Values from experiment

Researchers measured Fe0.5Ni0.5 (473 K) and found that its magnetic anisotropy constant is 0.0025 MJ/m³. Researchers measured Co (P63/mmc, hcp) and found that its magnetic anisotropy constant is 0.412 MJ/m³. When Mn0.20Ni0.40Fe2.40O4 (K1, 90 K) is measured, the magnetic anisotropy constant is -0.0062 MJ/m³. Researchers measured Mn0.99Co0.01Fe2O4 (Fd-3m, spinel, K1, 200 K) and found that its magnetic anisotropy constant is -0.00468 MJ/m³. When Ni0.25Fe2.75O4 (K1, 293 K) is measured, the magnetic anisotropy constant is -0.0072 MJ/m³. Researchers measured Ni49.2Mn29.6Ga21.2 (10M martensite (five-layer modulated)) and found that its magnetic anisotropy constant is 0.145 MJ/m³. When FePt (P4/mmm, L1_0, K1, uniaxial, bulk alloy) is measured, the magnetic anisotropy constant is 7 MJ/m³. When Fe3O4 (K1, 300 K) is measured, the magnetic anisotropy constant is -0.0132 MJ/m³. Researchers measured Co0.01Fe2.99O4 (Fd-3m, spinel, K1, 300 K) and found that its magnetic anisotropy constant is 0 MJ/m³. Researchers measured Ni0.75Fe0.25 (disordered; nominal composition, 298 K) and found that its magnetic anisotropy constant is 0 MJ/m³. When Ni (Fm-3m, fcc, 4.2 K) is measured, the magnetic anisotropy constant is -0.1264 MJ/m³. Researchers measured Co0.8Fe2.2O4 (cubic ferrite, quenched from 400 C, 293 K) and found that its magnetic anisotropy constant is 0.39 MJ/m³. When Mg0.5Ni0.5Fe2O4 (polycrystal, spinel, K1, 293 K) is measured, the magnetic anisotropy constant is -0.0038 MJ/m³. When Ni0.482Fe0.518 (furnace cooled, more nearly disordered, 298 K) is measured, the magnetic anisotropy constant is 0.0005 MJ/m³. Researchers measured Fe0.35Ni0.65 (K1, 293 K) and found that its magnetic anisotropy constant is 0.0015 MJ/m³. When YCo2.5Fe1.5B (K1, 4 K) is measured, the magnetic anisotropy constant is -0.955 MJ/m³. When MnFe2O4 (298 K) is measured, the magnetic anisotropy constant is -0.0028 MJ/m³. Researchers measured Mn0.75Fe2.25O4 (298 K) and found that its magnetic anisotropy constant is 0.0009 MJ/m³. Researchers measured SmFe11Ti (298 K) and found that its magnetic anisotropy constant is 5 MJ/m³. When Ni0.8Fe0.2 (Fm-3m, fcc, nominal Fe-80%Ni, not quenched; ten times smaller after quenching, 300 K) is measured, the magnetic anisotropy constant is -0.002 MJ/m³. When Ga0.442Fe2.535O4 (K1, 290 K) is measured, the magnetic anisotropy constant is -0.00809 MJ/m³. When Ga0.628Fe2.365O4 (K1, 200 K) is measured, the magnetic anisotropy constant is -0.00978 MJ/m³. Researchers measured Ni50.7Mn28.4Ga20.9 (5M martensite, uniaxial Ku) and found that its magnetic anisotropy constant is 0.17 MJ/m³. Researchers measured Gd26Fe74 (amorphous, film, uniaxial anisotropy constant Ku) and found that its magnetic anisotropy constant is 0.025 MJ/m³. When BaFe12O19 (P63/mmc, film, M-type hexaferrite (magnetoplumbite), uniaxial Ku, DC diode sputtered film) is measured, the magnetic anisotropy constant is 0.167 MJ/m³. When Y3Fe5O12 (garnet, K1, 77 K) is measured, the magnetic anisotropy constant is -0.0022 MJ/m³. Researchers measured Fe14Y2B (K1, 300 K) and found that its magnetic anisotropy constant is 1.1 MJ/m³. Researchers measured Mg0.25Fe2.75O4 (295 K) and found that its magnetic anisotropy constant is -0.00775 MJ/m³. Researchers measured MnFe2O4 (K1, 298 K) and found that its magnetic anisotropy constant is -0.0022 MJ/m³. When Mn3Ga (I4/mmm, film, D0_22, uniaxial Ku, on SrTiO3 (001), 300 K) is measured, the magnetic anisotropy constant is 1.35 MJ/m³. When Mn0.61Zn0.35Fe2.04O4 (Fd-3m, spinel, 450 K) is measured, the magnetic anisotropy constant is 3.5e-05 MJ/m³. When Ni0.3Zn0.45Fe2.25O4 (298 K) is measured, the magnetic anisotropy constant is -0.0017 MJ/m³.